compound, source, thermal conductivity [W/(m K)]
SrF2 (250 K), experimental, 11
"C (graphite, pyrolytic, along c, 303 K)", experimental, 5.6